Measured properties

composition	electron mass (measured) [m_e]
HgTe (F-43m, zincblende)	0.028
AlSb (minimum on [100] axis, liquid-helium temperature)	0.39
CdSnP2 (I-42d, chalcopyrite, 300 K)	0.036
Si (Fd-3m, diamond)	0.25
SiC (6H, density-of-states)	2.34
InAs (density-of-states)	0.023
GaP (minimum on [100] axis, liquid-helium temperature)	0.34
Ce3S4 (298 K)	2.8